Values from experiment

Ga2Se3 (F-43m, δ, sphalerite type) was studied experimentally, and its unit cell equals a = 5.46 Å.
As measured, NaNO2 (body-centered orthorhombic) is found to have a unit cell of a = 3.55 Å, b = 5.56 Å.